Measured properties

## Si3N4 (ceramic, dense sintered with additives)
Experimental results
heat capacity: 98 J/(mol K)

## SiC (whisker)
Experimental results
heat capacity: 27.6 J/(mol K)

## HgO
Experimental results
heat capacity: 47 J/(mol K)

## Ga (298.15 K)
Experimental results
heat capacity: 26.064 J/(mol K)

## BeSO4 (α, tetragonal)
Experimental results
heat capacity: 85.8 J/(mol K)

## KH2PO4 (298 K)
Experimental results
heat capacity: 117 J/(mol K)

## P (black, 298 K)
Experimental results
heat capacity: 21.59 J/(mol K)

## Fe (293 K)
Experimental results
heat capacity: 26.4 J/(mol K)

## MgCl2 (321 K)
Experimental results
heat capacity: 77.4 J/(mol K)

## S (crII, 298.15 K)
Experimental results
heat capacity: 22.69 J/(mol K)

## BAs (F-43m, 298 K)
Experimental results
heat capacity: 34.99 J/(mol K)

## Cr (273 to 373 K)
Experimental results
heat capacity: 23.5 J/(mol K)

## Zr (hexagonal)
Experimental results
heat capacity: 25.36 J/(mol K)

## Be(OH)2 (298 K)
Experimental results
heat capacity: 65.7 J/(mol K)

## K2ZnCl4 (289 to 320 K)
Experimental results
heat capacity: 181 J/(mol K)

## Te (about 0.2 wt% Se impurity, 301.27 K)
Experimental results
heat capacity: 25.73 J/(mol K)

## Bi (rhombohedral, 300 K)
Experimental results
heat capacity: 26.1 J/(mol K)

## SnO2 (298 K)
Experimental results
heat capacity: 53.219 J/(mol K)

## La(NO3)3(H2O)6 (P-1, triclinic, 298 K)
Experimental results
heat capacity: 421.4 J/(mol K)

## FeSiO3 (ferrosilite, 298 K)
Experimental results
heat capacity: 90.63 J/(mol K)

## SnI4 (Pa-3, 298.15 K)
Experimental results
heat capacity: 132 J/(mol K)

## Ru (293 to 373 K)
Experimental results
heat capacity: 24.4 J/(mol K)

## Mg(OH)2 (brucite, 308 K)
Experimental results
heat capacity: 75.95 J/(mol K)

## Pd (annealed, 296 K)
Experimental results
heat capacity: 26 J/(mol K)